Reported measurements

By experiment, one obtains for CsC4 (dense phase from high-pressure synthesis) a superconducting temperature of 6 K. Measurements on Bi1.6Pb0.4Sr2CaCu2O8 (2212, oxygen content unspecified (Oy)) yield a superconducting temperature of 85 K. Measurements on Tl2Ba2Ca3Cu4O12 (tetragonal, maximum reported Tc) yield a superconducting temperature of 119 K. Measurements on Ga (film, depends on film formation temperature) yield a superconducting temperature of 8.4 K.